[experimental] UO2 (annealed in Mo crucible in H2 flow, for Xe): activation energy of diffusion = 3.4 eV